| Material | E_g (eV) |
|---|---|
| Cr2Ge2Te6 | 0.6 |
| CrSBr | 1.5 |